Measured properties

compound, source, Curie temperature [K]
Er0.75Pr0.25 (polycrystal), lab-measured, 38